As measured, KAlF4 (P4/mmm, KAlF4 type) is found to have a unit cell of c = 6.14 Å.

(NH4)3Al(SO4)3 (R-3, aluminopyracmonite) was studied experimentally, and its unit cell equals a = 15.03 Å, c = 8.88 Å.

PrHg3 (P63/mmc, Ni3Sn type) was studied experimentally, and its unit cell equals a = 6.72 Å, c = 4.94 Å.

(Sr3Sc2O5)Fe2As2 (tetragonal) was studied experimentally, and its unit cell equals a = 4.07 Å, c = 26.85 Å.

KGd(WO4)2 was studied experimentally, and its unit cell equals b = 10.43 Å, c = 7.6 Å.

UO2 (Fm-3m, fluorspar) was studied experimentally, and its unit cell equals a = 5.47 Å.

As measured, CO2 (cubic) is found to have a unit cell of a = 5.64 Å.

As measured, MoCl5 (monoclinic) is found to have a unit cell of a = 17.31 Å.

As measured, Rb2Co2(SO4)3 (P213, langbeinite) is found to have a unit cell of a = 10.03 Å.

As measured, HoH3 (hexagonal, metal-sublattice pseudo-cell, H/M 2.9-3.0) is found to have a unit cell of a = 3.64 Å.

MgSiO3 (enstatite) was studied experimentally, and its unit cell equals a = 18.21 Å, b = 8.81 Å, c = 5.18 Å.

Hg3S2Cl2 (γ, orthorhombic) was studied experimentally, and its unit cell equals a = 9.08 Å.

KCrO3F (I41/a, scheelite) was studied experimentally, and its unit cell equals a = 5.46 Å, c = 12.89 Å.

As measured, SnO2 (P42/mnm, rutile) is found to have a unit cell of a = 4.74 Å, c = 3.19 Å.

TiN (293 K) was studied experimentally, and its unit cell equals a = 4.24 Å.

As measured, Mg3.5Al9Si1.5O20 (sapphirine) is found to have a unit cell of a = 11.27 Å, b = 14.4 Å, c = 9.93 Å.

As measured, LiB(CN)4 (cubic) is found to have a unit cell of a = 5.48 Å.

PbO (P4/nmm, litharge (red, α, B10 type)) was studied experimentally, and its unit cell equals a = 3.96 Å.

LuC2 (I4/mmm, CaC2 type, along a) was studied experimentally, and its unit cell equals a = 3.56 Å.

Na2Po (Fm-3m, fluorite type) was studied experimentally, and its unit cell equals a = 7.47 Å.

Zn(CN)2 (P-43m) was studied experimentally, and its unit cell equals a = 5.93 Å.

NaLiAl7.67B3Si6O27(OH)4 (elbaite, tourmaline) was studied experimentally, and its unit cell equals a = 15.84 Å.

As measured, Na2Be2O3 (triclinic) is found to have a unit cell of a = 6.32 Å, b = 8.53 Å, c = 2.71 Å.

As measured, PrGeAl (I41/amd, α-ThSi2 type) is found to have a unit cell of a = 4.27 Å, c = 14.63 Å.